Measured properties

- Fe3Pt (I4/mmm, tetragonal): unit cell (lab-measured) a = 5.73 Å, c = 6.34 Å
- Cr18Ni40Mo42 (P phase): unit cell (lab-measured) a = 9.07 Å, b = 16.98 Å, c = 4.75 Å
- K2O (Fm-3m, C1): unit cell (lab-measured) a = 6.41 Å
- Ca2Al4Si8O24(H2O)13 (R-3m, chabazite): unit cell (lab-measured) c = 15.06 Å
- LaPdMg (P-62m, ZrNiAl type): unit cell (lab-measured) c = 4.14 Å
- VC0.875 (Fm-3m, B1, disordered, just at order-disorder transition, 1413 K): unit cell (lab-measured) a = 4.2 Å
- ZnSn(SO4)3 (rhombohedral): unit cell (lab-measured) a = 8.26 Å, c = 22.68 Å
- CuGaSe2 (I-42d, chalcopyrite, 298 K): unit cell (lab-measured) a = 5.62 Å, c = 11.01 Å
- Ag3AuS2 (uytenbogaardtite): unit cell (lab-measured) a = 9.76 Å, c = 9.78 Å
- SiO2 (silicalite-1 (MFI), orthorhombic, calcined, 350 K): unit cell (lab-measured) a = 20.08 Å, b = 19.89 Å, c = 13.37 Å
- CuO (tenorite, 299 K): unit cell (lab-measured) a = 4.68 Å, b = 3.42 Å, c = 5.13 Å
- ThO2 (cubic): unit cell (lab-measured) a = 5.6 Å